- PrB4: density (measured) 5.739 g/cm³